Experiments find that Si (donor, ground state 1s(A1), for As) has a defect level below the conduction band of 53.69 meV.

Experiments find that SiC (4H, donor, shallowest of the inequivalent carbon sites, rounded value, for N) has a defect level below the conduction band of 50 meV.

Experiments find that Al0.05Ga0.95As (film, shallower oxygen-related electron trap, apparent emission activation energy, for O) has a defect level below the conduction band of 290 meV.

Experiment gives CuInSe2 (I-42d, chalcopyrite, donor, for In on Cu antisite) a defect level below the conduction band of 50 meV.

Experiments find that ZnO (donor, Ga on Zn site, for Ga) has a defect level below the conduction band of 54.5 meV.

Experiments find that Si (for S) has a defect level below the conduction band of 320 meV.

Experiments find that Si (double donor, ionized pair (+/2+), for sulfur pair) has a defect level below the conduction band of 370.5 meV.

Experiment gives InSb (F-43m, zincblende, donor, Sb site, 1s ground state, for Te) a defect level below the conduction band of 0.6 meV.

Experiments find that C (diamond, donor, approximate, for P) has a defect level below the conduction band of 600 meV.

Experiment gives Si (for Sb) a defect level below the conduction band of 42.7 meV.

Experiment gives GaAs (donor, for Se) a defect level below the conduction band of 5.79 meV.

Experiments find that SiC (P63mc, 6H, donor, cubic-like site, for N) has a defect level below the conduction band of 142 meV.

Experiments find that Ge (Au2- acceptor, for Au) has a defect level below the conduction band of 40 meV.

Experiment gives Si (double donor, substitutional, ionisation of neutral S0, for S) a defect level below the conduction band of 302 meV.

Experiment gives GaAs (donor, for Si) a defect level below the conduction band of 5.8 meV.

Experiments find that Si (donor, ground state ionisation energy, for P) has a defect level below the conduction band of 44.6 meV.

Experiment gives Si (double donor, singly ionized state (+/2+), ground state, for oxygen thermal donor TDD5) a defect level below the conduction band of 133 meV.

Experiment gives Ga2O3 (film, 3.2e+15 carriers per cm³, β, donor, activation energy falls with doping, for Si) a defect level below the conduction band of 44.7 meV.

Experiments find that Si (film, electron trap activation energy, MBE layer, for Ta) has a defect level below the conduction band of 500 meV.

Experiments find that Si (double donor, 0/+, for thermal donor E) has a defect level below the conduction band of 60.1 meV.

Experiment gives SiC (R3m, 15R, donor, hexagonal-like site, for N) a defect level below the conduction band of 64 meV.

Experiments find that Ge (donor, substitutional, at liquid-helium temperature, for Bi) has a defect level below the conduction band of 12.7 meV.

Experiments find that Si (donor, ground state 1S (lowest valley-orbit level), for P) has a defect level below the conduction band of 45.5 meV.

Experiments find that GaAs (donor, As site, low temperature, for S) has a defect level below the conduction band of 5.87 meV.